Values from experiment

formula	heat capacity (experimental) [cal/(mol K)]
Sr2SiO4 (298 K)	31.262
FeSe0.96 (α, 298 K)	13.088
SrI2(H2O)2 (mean over temperature range, 275 to 336 K)	39.1
NiTe (300 K)	12.41
Te (298.15 K)	6.14
MnS2 (Pa-3, hauerite (pyrite type), 300 K)	16.77
P4O10 (orthorhombic, 298 K)	48.94
Mg2SiO4 (forsterite, 298 K)	28.21
CaTiSiO5 (sphene, 298 K)	33.209
PbMoO4 (mean over range, 292 to 322 K)	30.4
NbF5 (298 K)	31.6
Nd (273 K)	6.51
MoS2 (293 K)	15.19
MnSe (287 K)	12.2
KBO2 (298 K)	16.02
Fe2SiO4 (γ, 298 K)	31.2
Al (298 K)	5.7
Tl2O3 (298 K)	25.789
Li3AlF6 (298 K)	48.4
WC (293 K)	8.53
Tl2O3 (298.15 K)	22.2
Sr (298.15 K)	6.393
C (P63/mmc, graphite, 298 K)	2
Na2CO3 (single constant value for the range, 288 to 371 K)	28.9
KBF4 (298 K)	27.36
Pu (α, 298 K)	8.1
NiS (γ, 298 K)	11.26
AgSCN (298 K)	15
AgI (298 K)	12.8
Ti4O7 (298 K)	49.83
SrTiO3 (298 K)	23.51
ZnSO4(H2O)7 (298 K)	93.7